As measured, Nb2Pd0.71Se5 is found to have a unit cell of a = 12.788 Å, b = 3.391 Å, c = 15.416 Å.
MgO (Fm-3m, cubic, NaCl type) was studied experimentally, and its unit cell equals a = 4.217 Å.
Ga2S3 (P63mc, β, wurtzite, high-temperature form) was studied experimentally, and its unit cell equals a = 3.685 Å, c = 6.028 Å.
As measured, EuFCl (P4/nmm, PbFCl type) is found to have a unit cell of c = 6.971 Å.
AuPb2 (I4/mcm, anyuiite) was studied experimentally, and its unit cell equals a = 7.39 Å, c = 5.61 Å.
As measured, Te (hexagonal, 298 K) is found to have a unit cell of a = 4.456 Å, c = 5.927 Å.
UBe13 (Fm-3c, powder, NaZn13 type, 250 K) was studied experimentally, and its unit cell equals a = 10.26 Å.
As measured, Pb2Bi6Te11 (trigonal) is found to have a unit cell of a = 4.419 Å.